Experimental results

compound & method & electron mobility [cm²/(V s)] \\
\hline
SnO2 (film, 9e+19 carriers per cm³, sputtered in 0% O2/Ar, Hall) & experiment & 2.9 \\
ZnSe (film, 1.5e+16 carriers per cm³, n-type, grown by CVD, 298 K) & experiment & 210 \\
SiC (4H, in the basal plane, 298 K) & experiment & 1020 \\
ZnO (P63mc, film, 1.2e+19 carriers per cm³, wurtzite, n-type, undoped, repeated growth and annealing in N2) & experiment & 85.2 \\